Values from experiment

formula & method & activation energy of diffusion [meV] \\
\hline
Pd (Fm-3m, fcc, dilute concentration, for D) & experiment & 206 \\
TiCr1.9H0.63 (C14, from proton NMR jump rates, T1rho above minimum, for H) & experiment & 218 \\